Values from experiment

[experimental] YBa2(Cu0.95Fe0.05)3O7.1 (tetragonal): superconducting temperature = 74 K
[experimental] Mo (bcc): superconducting temperature = 0.917 K
[experimental] Be (film, approximate; film under 100 nm deposited at 4 K, probably amorphous): superconducting temperature = 8 K
[experimental] TlBa2Ca2Cu3O9 (Tl 1223): superconducting temperature = 110 K